HgSe (F-43m, sphalerite) | measured | electron mobility 18500 cm²/(V s)
Si (n-type, ohmic (low-field) conductivity mobility, donor density 2.75e14 cm-3, 75% ionized, along [111], 77 K) | measured | electron mobility 17500 cm²/(V s)
ZnO (film, 6.3e+18 carriers per cm³, undoped, sputtered on c-sapphire at 300 °C, Hall) | measured | electron mobility 28 cm²/(V s)
ZnO (hexagonal, 300 K) | measured | electron mobility 200 cm²/(V s)
C (Fd-3m, diamond, 298 K) | measured | electron mobility 1800 cm²/(V s)
GaAs (F-43m, zincblende, guide value for pure material, 298 K) | measured | electron mobility 8500 cm²/(V s)
CeO1.77 (Fm-3m, fluorite, oxygen-deficient, small polaron hopping, 1273 K) | measured | electron mobility 0.0022 cm²/(V s)
ZnO (film, 1e+19 carriers per cm³, undoped, n-type thin film) | measured | electron mobility 17.7 cm²/(V s)
CoSbS (4.8e+18 carriers per cm³, undoped, n-type, 298 K) | measured | electron mobility 5.3 cm²/(V s)
In0.53Ga0.47As (film, 2e+12 carriers per cm³, heavily Fe-doped LPE layer, approximate value, Hall, 300 K) | measured | electron mobility 6000 cm²/(V s)
GaN (film, 6e+18 carriers per cm³, Si-doped, in the basal plane, Hall, 300 K) | measured | electron mobility 190 cm²/(V s)
Mg2Sn0.9Ge0.1 (polycrystal, heavily Sb-doped n-type, Hall, 298 K) | measured | electron mobility 56.9 cm²/(V s)
Ge (77 K) | measured | electron mobility 35000 cm²/(V s)
ZnO (film, 2e+16 carriers per cm³, n-type, PLD on c-plane sapphire, 298 K) | measured | electron mobility 155 cm²/(V s)
Ga0.47In0.53As (film, 8e+15 carriers per cm³, n-type, undoped epilayer on InP, Hall, 300 K) | measured | electron mobility 8000 cm²/(V s)
SiC (6H, bulk) | measured | electron mobility 300 cm²/(V s)
Ga0.09In0.91As (polycrystal, 2.8e+16 carriers per cm³, as-grown, Hall, 300 K) | measured | electron mobility 16174 cm²/(V s)
Al0.3Ga0.7As (film, n-type, OMVPE epitaxial layer, Hall, 77 K) | measured | electron mobility 9100 cm²/(V s)
Pb0.85Sn0.15Se (Fm-3m, 6.2e+19 carriers per cm³, rock-salt, n-type, Sb-doped, Hall, 298 K) | measured | electron mobility 267 cm²/(V s)
Al0.4Ga0.6Sb (film, 3.8e+16 carriers per cm³, n-type, Te-doped, in the dark, Hall, 77 K) | measured | electron mobility 91.3 cm²/(V s)
SrTiO3 (approximate value, 298 K) | measured | electron mobility 6 cm²/(V s)
Al0.2Ga0.8N (film, 7.8e+17 carriers per cm³, n-type, undoped, after hydrogen plasma passivation, Hall, 298 K) | measured | electron mobility 32.4 cm²/(V s)
SiC (β, 300 K) | measured | electron mobility 1000 cm²/(V s)
CdSiP2 (I-42d, n-type, 300 K) | measured | electron mobility 90 cm²/(V s)
SiC (4H, Hall, 300 K) | measured | electron mobility 981 cm²/(V s)
Si | measured | electron mobility 1480 cm²/(V s)
ZnS (zincblende and wurtzite not distinguished, 300 K) | measured | electron mobility 140 cm²/(V s)
CdS (wurtzite, zincblende, high purity, 300 K) | measured | electron mobility 250 cm²/(V s)
InAs (purest available material, drift, 300 K) | measured | electron mobility 33000 cm²/(V s)
ZnO (film, 1e+20 carriers per cm³, In-doped, sputtered, Hall) | measured | electron mobility 12.6 cm²/(V s)
GaN (film, n-type, on sapphire with 20 nm GaN buffer, Hall, 70 K) | measured | electron mobility 3000 cm²/(V s)
SiC (P63mc, 4H, varies with doping density, along c, 300 K) | measured | electron mobility 800 cm²/(V s)